ZnGeN₂
Forbidden gap: 3.3 eV

Cs₂ZnGe₃Te₈
Forbidden gap: 1.07 eV